Band gap
- GaS: 2.5 eV
- Y2S3: 2.58 eV